{"formula": "PbSO4PbO", "source": "lab-measured", "melting point [°C]": 977}